Experimental results

- Tl (α, hexagonal): unit cell (lab-measured) a = 3.45 Å, c = 5.52 Å
- K2FeF5 (298 K): unit cell (lab-measured) b = 20.39 Å
- DyHg3 (P63/mmc, Ni3Sn type): unit cell (lab-measured) a = 6.54 Å, c = 4.88 Å
- Ca6Si3O11(OH)2 (dellaite): unit cell (lab-measured) a = 6.8 Å, b = 6.91 Å, c = 12.85 Å
- Bi0.5Nd0.5FeO3 (polycrystal, orthorhombic orthoferrite, 298 K): unit cell (lab-measured) a = 5.42 Å, b = 5.58 Å, c = 7.8 Å
- Mg3.3Ga0.4(BN2)N2 (rhombohedral): unit cell (lab-measured) a = 3.46 Å, c = 31.79 Å
- BAsO4 (I-4): unit cell (lab-measured) a = 4.46 Å, c = 6.8 Å
- TiIr (NbRu type): unit cell (lab-measured) a = 4.17 Å, b = 4.11 Å, c = 3.46 Å
- CdF2 (after shock compression, metastable): unit cell (lab-measured) a = 5.38 Å
- Na2FeVF7 (P3121, trigonal weberite): unit cell (lab-measured) a = 7.44 Å, c = 18.26 Å
- Tl (α, hcp): unit cell (lab-measured) a = 3.44 Å, c = 5.48 Å
- YB6 (Pm-3m, cubic): unit cell (lab-measured) a = 4.1 Å
- AlOs (Pm-3m, CsCl type, 298 K): unit cell (lab-measured) a = 3 Å
- BaAl2O4 (nepheline-type): unit cell (lab-measured) a = 5.22 Å, c = 8.79 Å
- Nd2CuO4 (I4/mmm, T' (214-T'), approximate, rounded value): unit cell (lab-measured) a = 3.9 Å, c = 12.2 Å
- Pt3Mg (L6_0): unit cell (lab-measured) a = 3.88 Å, c = 3.72 Å